Reported measurements

Measurements on Yb2O2Se (P-3m1, for Yb, 1.5 K) yield an ordered moment of 1.6 μB.

By experiment, one obtains for GdCo11.5Fe0.5B6 (g site, Fe-substituted Co sublattice, for Co, 4 K) an ordered moment of 0.22 μB.

Measurements on CeVO3 (distorted perovskite, for V, 4.2 K) yield an ordered moment of 1.2 μB.

By experiment, one obtains for La0.6Sr0.4FeO2.992 (powder, rhombohedral, unquenched, for Fe, 298 K) an ordered moment of 1.31 μB.

By experiment, one obtains for Fe (Fm-3m, fcc, antiferromagnetic, approximate, for Fe) an ordered moment of 0.6 μB.

Measurements on LaFe12B6 (h site, amplitude-modulated structure, for Fe, 1.5 K) yield an ordered moment of 0.43 μB.

Measurements on NiCo (for Co) yield an ordered moment of 1.8 μB.

Measurements on Cr1.2Pt2.8 (Pm-3m, Cu3Au type, assuming equal Cr moment on both sites, for Cr, 300 K) yield an ordered moment of 2.56 μB.

Measurements on TbMn2Si2 (for Tb) yield an ordered moment of 9 μB.

By experiment, one obtains for CuFeS2 (for Fe, along [001]) an ordered moment of 3.9 μB.

By experiment, one obtains for NdBa2Cu3O6.1 (Cu(1) chain site, low temperature, for Cu) an ordered moment of 0.46 μB.

By experiment, one obtains for Fe3Al (ordered superlattice, FeII site, 8 Fe neighbours, for Fe) an ordered moment of 2.14 μB.

By experiment, one obtains for MnFe2O4 (spinel, mean moment per magnetic ion, equal on tetrahedral and octahedral sites, for Mn/Fe, 4.2 K) an ordered moment of 4.6 μB.

By experiment, one obtains for UAs (for U) an ordered moment of 2.2 μB.

By experiment, one obtains for Mn (I-43m, α-Mn, second of four inequivalent Mn sites, for Mn) an ordered moment of 1.78 μB.

By experiment, one obtains for HoFeO3 (powder, orthorhombic distorted perovskite, canted 27 degrees from [010], for Ho, 1.25 K) an ordered moment of 7.5 μB.

By experiment, one obtains for Li0.1Mn0.9Se (rock salt, for Mn) an ordered moment of 4.2 μB.

By experiment, one obtains for DyAs (below magnetic ordering temperature, for Dy) an ordered moment of 9.6 μB.

By experiment, one obtains for NdBa2Cu3O6.1 (CuO2-layer Cu, oxygen content approximate, for Cu) an ordered moment of 0.4 μB.

By experiment, one obtains for Nd2Fe14BH4 (P42/mnm, 8j2 site, for Fe, 300 K) an ordered moment of 3 μB.

Measurements on La0.6Sr0.4FeO2.992 (powder, not quenched, for Fe, 10 K) yield an ordered moment of 2.4 μB.

Measurements on Mn (I-43m, α (A12), 24g2 site, for Mn) yield an ordered moment of 0.5 μB.

By experiment, one obtains for DyFe2Si2 (for Dy) an ordered moment of 7.52 μB.

Measurements on ErRh4B4 (long-range ordered component, for Er) yield an ordered moment of 5.6 μB.

By experiment, one obtains for HoPd2Sn (Fm-3m, L2_1 (Heusler), for Ho) an ordered moment of 5.81 μB.

By experiment, one obtains for PrOs4Sb12 (field-induced antiferromagnetic moment in 8 T along [001], not zero-field order, for Pr, along [010], 0.25 K) an ordered moment of 0.025 μB.

By experiment, one obtains for CeAl2 (approximate amplitude of sinusoidally modulated moment (spin density wave), for Ce) an ordered moment of 0.8 μB.

Measurements on Fe0.6Ni0.4 (polycrystal, disordered, for Fe, 298 K) yield an ordered moment of 2.44 μB.

Measurements on LaCrO3 (perovskite, for Cr) yield an ordered moment of 2.8 μB.

By experiment, one obtains for ThMn2Si2 (I4/mmm, tetragonal, for Mn) an ordered moment of 1.75 μB.

By experiment, one obtains for Tm (low temperature, antiphase domain structure, for Tm) an ordered moment of 7 μB.

By experiment, one obtains for SmRu4P12 (for Sm) an ordered moment of 0.3 μB.